Experimental results

Experiments find that Sr2MnMoO6 (Fm-3m, (NH4)3FeF6 type) has a density of 5.5 g/cm³.